Experimental results

As measured, AuCN (for Au-C) is found to have a bond length of 1.97 Å.
As measured, CaSi2 (for Si-Si) is found to have a bond length of 2.48 Å.
As measured, Al3Th (P63/mmc, powder, hexagonal, for Al-Al) is found to have a bond length of 2.79 Å.
Y0.8Pr0.2Ba2Cu3O7 (orthorhombic, Y-O(3) bond, shared Y/Pr site, for Y-O) was studied experimentally, and its bond length equals 2.397 Å.
As measured, InAs (F-43m, zincblende, derived from lattice constant, for In-As, 291 K) is found to have a bond length of 2.621 Å.
As measured, GaAs (F-43m, zincblende, from lattice constant, for Ga-As, 291 K) is found to have a bond length of 2.449 Å.
As measured, Si2ON2 (orthorhombic, approximate, for Si-O) is found to have a bond length of 1.65 Å.
WO3 (powder, monoclinic, shorter of two W-O shells in distorted octahedron, untreated sample, for W-O) was studied experimentally, and its bond length equals 1.762 Å.
As measured, FeS2 (Pa-3, pyrite, for Fe-S) is found to have a bond length of 2.259 Å.
As measured, BPO4 (I-4, for B-O) is found to have a bond length of 1.44 Å.
As measured, TaS3 (P21/m, monoclinic, Ta III-S(5), cap, for Ta-S) is found to have a bond length of 2.566 Å.
As measured, Tl2Ba2CuO6.080 (Tl-2201, tetragonal, sample with Tc 48 K, for Ba-O) is found to have a bond length of 2.733 Å.
As measured, Gd2Br2C2 (for C-C) is found to have a bond length of 1.28 Å.
As measured, SnO2 (P42/mnm, cassiterite, rutile type, for Sn-O) is found to have a bond length of 2.054 Å.
As measured, YBa2Cu4O8 (Cmmm, Y-124, Y-O2 bond, four equal, for Y-O) is found to have a bond length of 2.4 Å.
As measured, KHF2 (F...F distance across hydrogen bond in HF2 ion, for F-F) is found to have a bond length of 2.26 Å.
LiV2O4 (spinel, nearest cation-cation distance, for V-V) was studied experimentally, and its bond length equals 2.91 Å.
As measured, ZnGeN2 (orthorhombic, average over the bonds, for Zn-N) is found to have a bond length of 2.01 Å.
ZrSe2 (for Zr-Se) was studied experimentally, and its bond length equals 2.68 Å.
Gd2Cl3 (shared octahedron edge, shortest Gd-Gd, for Gd-Gd) was studied experimentally, and its bond length equals 3.37 Å.
As measured, Ta6Cl14(H2O)7 (long distance in elongated Ta6 octahedron, for Ta-Ta) is found to have a bond length of 3.15 Å.
As measured, YBa2Cu3O6.96 (Pmmm, powder, orthorhombic, Ba-O4 bond, for Ba-O, 120 K) is found to have a bond length of 2.738 Å.
As measured, KCl (for K-Cl) is found to have a bond length of 3.149 Å.
As measured, Zr (Im-3m, β (bcc, W type), phase stable above 1138 K, for Zr-Zr) is found to have a bond length of 3.13 Å.
BaCO3 (witherite, mean over CO3 group, for C-O) was studied experimentally, and its bond length equals 1.287 Å.
Hg3Te2Br2 (I213, cubic, for Hg-Te) was studied experimentally, and its bond length equals 2.64 Å.
As measured, PtP2 (pyrite type, for Pt-P, 298 K) is found to have a bond length of 2.386 Å.
As measured, AlAs (tetrahedrally coordinated structure, for Al-As) is found to have a bond length of 2.44 Å.
PbSe (Fm-3m, rocksalt, for Pb-Se) was studied experimentally, and its bond length equals 3.08 Å.
ICl (P21/c, β, intramolecular, first of two inequivalent molecules, for I-Cl) was studied experimentally, and its bond length equals 2.35 Å.
As measured, TbTe (Fm-3m, NaCl type (B1), for Tb-Te) is found to have a bond length of 3.05 Å.
As measured, V3O5 (monoclinic, semiconducting, shortest V-V across octahedral edges, for V-V, 298 K) is found to have a bond length of 2.93 Å.